Task: give the experimental result for C (Fd-3m, (001) face, diamond, hydrogen-terminated surface, with Al).
Answer: Schottky barrier for holes 0.85 eV

Q: What Schottky barrier for holes has been measured for InP ((100) face, p-type, chemically etched surface, with Ag, 300 K)?
A: 0.86 eV.

Task: give the experimental result for InP (p-type, with Au).
Answer: Schottky barrier for holes 0.77 eV

Task: give the experimental result for Si (with Au).
Answer: Schottky barrier for holes 0.3 eV

Task: give the experimental result for Si ((100) face, p-type, epitaxial (100), 8-fold interface, 1x2 reconstructed, with CoSi2).
Answer: Schottky barrier for holes 0.41 eV

Q: What Schottky barrier for holes has been measured for Si ((111) face, B-type epitaxial interface, with NiSi2)?
A: 0.38 eV.

Task: give the experimental result for Si (p-type, with Ni).
Answer: Schottky barrier for holes 0.46 eV

Task: give the experimental result for Si (thick diode, with Cu).
Answer: Schottky barrier for holes 0.5 eV

Q: What Schottky barrier for holes has been measured for Si ((111) face, type-A interface, laterally homogeneous, with NiSi2)?
A: 0.45 eV.

Task: give the experimental result for C (Fd-3m, film, (100) face, diamond, B-doped about 1e17 cm-3, with Cu, 298 to 973 K).
Answer: Schottky barrier for holes 1.5 eV

Task: give the experimental result for C (Fd-3m, polycrystal, diamond, as-grown hydrogenated surface, p-type surface-conducting CVD film, with Al, 298 K).
Answer: Schottky barrier for holes 0.98 eV

Task: give the experimental result for Si ((111) face, p-type, not corrected for image-force lowering, with Au).
Answer: Schottky barrier for holes 0.29 eV